Reported measurements

Experiments find that Y3Fe5O12 (Ia-3d, garnet, 298 K) has an elastic constant C12 of 107.7 GPa.